Laboratory data

- AlN: elastic constant C13 (measured) 99 GPa
- H2O (ice, 250 K): elastic constant C13 (measured) 6 GPa
- Mg1.8Fe0.2SiO4 (olivine, 700 K): elastic constant C13 (measured) 67 GPa
- Si3N4 (P63/m, β, pressureless sintered polycrystal, single-crystal constants derived from X-ray elastic constants via Kröner model): elastic constant C13 (measured) 145 GPa